Values from experiment

formula	Schottky barrier for electrons (measured) [eV]
SiO2 (amorphous, film, SiO2 electron affinity taken as 0.9 eV, with Mg)	2.29
SiC (P63mc, (0001) face, 4H, laterally homogeneous, image-force corrected, with Ti)	1.26
Ga2O3 (C2/m, 1e+16 carriers per cm³, β, n-type, ideality factor 1.0, with Pt)	1.15
GaAs (n-type, chemically etched surface, with W, 300 K)	0.7
GaAs (n-type, apparent barrier, annealed at 150 C, inhomogeneous interface, with Al)	0.87
GaAs ((110) face, in situ cleaved, n-type, with Al)	0.7
SiC (P63mc, (0001) face, 6H, n-type, Si-face, as-deposited contact, with Ti)	0.85
SiC (P63mc, (0001) face, 4H, Si face, zero-field barrier, with Ni)	1.3
Si (n-type; average where reported values spread, with Al, 300 K)	0.81
Si ((100) face, 15 s wet etched, effective barrier, ideality factor 1.6, with Au, 298 K)	0.76
InP (n-type Schottky diode, with Ti)	0.48
AlAs (F-43m, zincblende, with Au, 300 K)	1.2